| formula | bond length [Å], measured |
|---|---|
| Mg2CdCl6(H2O)12 (P31c, for Cd-Cl) | 2.636 |
| Ca9Si16O40(OH)2(H2O)14 (Z-phase, average over silicate tetrahedra, for Si-O) | 1.62 |
| V2O3 (undoped, for V-V, along c) | 2.697 |
| Nb2Se3 (metal-metal chains in fully occupied metal layer, for Nb-Nb) | 2.97 |